Bandgap
- cadmium difluoride: 8.0 eV
- cadmium thiogallate (CdGa2S4): 3.44 eV